Al₂S₃ is a wide-gap material whose band gap is 4.1 eV. TiAl is metallic, so its band gap is 0 eV.